Experimental results

Ag (for Ag) | measured | diffusion prefactor D0 0.36 cm²/s